Values from experiment

In the laboratory, InP ((100) face, in situ cleaned, As (2x4) surface, n-type, with Ag) shows a Schottky barrier for electrons of 0.38 eV. According to lab measurements, SiC (P63mc, 4H, Si-face, monolayer graphene contact, CVD, with C) has a Schottky barrier for electrons of 1.2 eV. According to lab measurements, Si ((111) face, n-type, polycrystalline NiSi2, with NiSi2) has a Schottky barrier for electrons of 0.68 eV. In the laboratory, GaN (film, Ga-face, Mg-compensated n-type, 15 um drift layer, with Ni) shows a Schottky barrier for electrons of 0.81 eV. In the laboratory, GaAs ((110) face, cleaved surface, with Au) shows a Schottky barrier for electrons of 0.9 eV. In the laboratory, GaAs (with Hf, 300 K) shows a Schottky barrier for electrons of 0.72 eV. According to lab measurements, Si (n-type, with W) has a Schottky barrier for electrons of 0.61 eV. In the laboratory, SiC (P63mc, 6H, n-type, after 800 C 2 h vacuum anneal, with W) shows a Schottky barrier for electrons of 0.79 eV. According to lab measurements, SiO2 (amorphous, film, with Pd) has a Schottky barrier for electrons of 4.2 eV. According to lab measurements, SiC (film, (0001) face, 2.7e+18 carriers per cm³, 6H, n-type epilayer, Si-face, as-deposited Ti/TiN/Pt contact, with Ti) has a Schottky barrier for electrons of 0.8 eV. In the laboratory, Si (n-type Si, about 0.5 ohm cm, with Al) shows a Schottky barrier for electrons of 0.61 eV. According to lab measurements, ZnSe (n-type, with Al) has a Schottky barrier for electrons of 0.64 eV.